Laboratory data

| compound | resistivity [μΩ cm], experimental |
|---|---|
| Al (printed as conductivity) | 2.62 |
| Al (99.99% purity, 293 K) | 2.7 |
| Ru (hcp, 273 K) | 7.6 |
| Mg (298 K) | 4.44 |
| Eu (Im-3m, bcc) | 91 |
| Ce2C3 | 383 |
| Cu (hard-drawn, 293 K) | 1.771 |
| Zr15Nb70Si15 (amorphous) | 250 |
| Al (773 K) | 8.4 |
| Cd (tempered, 298 K) | 7.26 |
| W (bcc) | 5.1 |
| Ag3Sb | 108 |
| Bi (in the basal plane, 300 K) | 112 |
| HfC (Fm-3m, NaCl type, sample may be porous (about 80% dense), 240 K) | 49 |
| Cu (bulk metal, 273 K) | 1.55 |
| Ca | 3.08 |
| Cu0.840Ni0.160 (400 K) | 20.7 |
| Rb (Im-3m, bcc (A2)) | 11.29 |
| Pd (1073 K) | 35.6 |
| Cu (293 K) | 1.694 |
| Fe (conductivity, high purity, 300 K) | 10 |
| Ni0.761Cr0.218Al0.021 (annealed 400 C 1 h, nominal composition converted from wt%) | 119.6 |
| Fe (1000 K) | 89.1 |
| Fe (polycrystal, 900 K) | 71.3 |
| Zn (wire, 273 K) | 5.75 |
| SN ((SN)x polymer crystal, conductivity, along perpendicular to chains, 300 K) | 50000 |
| Au (173 K) | 1.4 |
| K (printed as conductivity) | 6.13 |
| Cs (Im-3m) | 18.8 |
| Mo | 5.35 |
| Sn (β, in the basal plane, 273 K) | 9.27 |
| La1.8Sr0.2CuO4 (300 K) | 1200 |